Experimental results

Cs2Ca(VO3)4(H2O)5 (at 589 nm, orthorhombic, greatest principal value) by measurement -> refractive index 1.8
NaF (298 K) by measurement -> refractive index 1.3
Rb2UO2(SO4)2(H2O)2 (at 589 nm, greatest principal value) by measurement -> refractive index 1.6
NaAlAsO4F (at 589 nm, durangite, middle principal value) by measurement -> refractive index 1.7
NaAlSi3O8 (at 589 nm, albite, least principal value) by measurement -> refractive index 1.5
ZnS (film, visible) by measurement -> refractive index 2.3
ZnFe4(SO4)6(OH)2(H2O)18 (P-1, at 589 nm, zincocopiapite, least principal value) by measurement -> refractive index 1.5
MnSO4(H2O)4 (at 589 nm, greatest principal value) by measurement -> refractive index 1.5